Reported measurements

composition	density (experimental) [g/cm³]
SiO2 (amorphous, fused silica, Corning 7940, 298 K)	2.202
Mg(OH)2 (trigonal)	2.38
NiTe (imgreite, calculated from X-ray cell)	8.47
SiO2 (W-silica (fibrous), 298 K)	1.97
Pb4FeSb6S14 (jamesonite)	5.56
Pr (P63/mmc, double hcp, 293 K)	6.77
Fe2SiO4 (Pnma, olivine, 298 K)	4.392
RbGaSnS4 (β, monoclinic, calculated from X-ray cell)	3.41